Values from experiment

composition, source, unit cell
"Al2TiO5 (pseudobrookite, Cmcm setting, 293 K)", measured, "a = 3.587 Å, b = 9.424 Å, c = 9.629 Å"
"Sn20.5As22I8 (F23, clathrate-I superstructure)", measured, a = 22.184 Å
"NH4NO3 (orthorhombic, stable -18 to 32 C)", measured, "a = 4.96 Å, b = 5.45 Å, c = 5.75 Å"
"ErBO3 (π, pseudowollastonite type, 298 K)", measured, "a = 11.284 Å, b = 6.526 Å, c = 9.54 Å"
HgMg (cP2), measured, a = 3.45 Å
"Rb4Mn(MoO4)3 (P-62c, powder)", measured, "a = 6.088 Å, c = 23.676 Å"
"SiO2 (P3121, α-quartz, 298 K)", measured, "a = 4.912 Å, c = 5.404 Å"
NaBa4(BO3)3 (Ia-3d), measured, a = 15.783 Å
"Mg3B7O13Cl (boracite, orthorhombic)", measured, c = 12.07 Å
Ge3N4 (β), measured, "a = 8.028 Å, c = 3.077 Å"
"YS (Fm-3m, NaCl type)", measured, a = 5.496 Å
ZrNi, measured, "a = 3.275 Å, b = 9.957 Å, c = 4.109 Å"
"LuFe4B (P6/mmm, CeCo4B type, 298 K)", measured, a = 4.994 Å
"Ca9BaO(PO4)6 (P63/m, H5_7 type)", measured, "a = 9.45 Å, c = 6.89 Å"
"(PbSe)1.14(NbSe2)2 (powder, monoclinic misfit layer, PbSe sublattice)", measured, "a = 5.991 Å, b = 6.025 Å, c = 18.752 Å"
"PtS (P42/mmc, cooperite, 298 K)", measured, "a = 3.47 Å, c = 6.11 Å"
GaN, measured, "a = 3.19 Å, c = 5.19 Å"
"ZrN (Fm-3m, cubic)", measured, a = 4.574 Å
Cd2Bi6S11 (monoclinic), measured, "a = 13.112 Å, b = 3.997 Å, c = 35.84 Å"
Na4Ge2S6(H2O)14 (triclinic), measured, "a = 9.978 Å, b = 7.02 Å, c = 9.601 Å"
"Sr0.75Ba0.25Nb2O6 (P4bm, tungsten bronze, 298 K)", measured, a = 12.43 Å
NaAlSi3O8 (high albite), measured, c = 7.108 Å
SrH2 (PbCl2 type), measured, "a = 6.377 Å, b = 3.888 Å, c = 7.358 Å"
"Ca2Fe5Si8O22(OH)2 (ferro-actinolite, 298 K)", measured, "a = 9.91 Å, b = 18.17 Å, c = 5.28 Å"
"Co3(PO4)2 (high temperature form, monoclinic)", measured, "a = 7.557 Å, b = 8.365 Å, c = 5.067 Å"
"Zn2Al(OH)6Sb(OH)6 (P-3, zincalstibite)", measured, "a = 5.321 Å, c = 9.786 Å"
SiO2 (α-tridymite), measured, "a = 9.91 Å, b = 17.18 Å"
Ce2Pb3Sn3S12 (orthorhombic), measured, "a = 3.958 Å, b = 20.275 Å, c = 11.59 Å"
"SmCdIn (P63/mmc, CaIn2 type)", measured, "a = 4.86 Å, c = 7.34 Å"
"HoBa2Cu3O7 (film, oxygen content 7-delta)", measured, "a = 3.821 Å, b = 3.885 Å, c = 11.682 Å"
"Ca5(SiO4)2(SO4) (ternesite, setting with c < a < b)", measured, c = 6.825 Å
"Tl2CoF4 (I4/mmm, K2MgF4 type)", measured, "a = 4.1 Å, c = 14.1 Å"